According to lab measurements, Hg0.81Cd0.19Se (film, (211) face) has a nanoindentation hardness of 0.67 GPa.
According to lab measurements, Cu has a nanoindentation hardness of 1.7 GPa.